{"formula": "Li2SO4(H2O) (monoclinic, point group 2)", "source": "measured", "piezoelectric coefficient d16 [pC/N]": -2}